Measured properties

formula & method & density [g/cm³] \\
\hline
Ir (from specific gravity) & experiment & 22.4 \\
Cu2AgPbBiS4 (ángelaite, calculated from X-ray cell) & experiment & 6.89 \\
Ca2Fe3(PO4)3O2(H2O)3 (C2/c, mitridatite, calculated from X-ray cell) & experiment & 3.249 \\
MgMn4(AsO5)2(H2O)6 (acrochordite) & experiment & 3.194 \\